Experiments find that C (Fd-3m, diamond, average value, 298 K) has a Young's modulus of 1035 GPa.